- Zr0.95Ce0.05O2 (monoclinic, hydrothermally treated at 1200 C): unit cell (measured) a = 5.168 Å, b = 5.222 Å, c = 5.334 Å
- Pb3O4 (P42/mbc, minium): unit cell (measured) a = 8.788 Å, c = 6.551 Å
- Pb4Nd6(SiO4)6(OH)2 (P63/m, apatite): unit cell (measured) a = 9.76 Å, c = 7.13 Å
- Cu2Er2O5 (powder, orthorhombic indexing, axis b'): unit cell (measured) b = 10.777 Å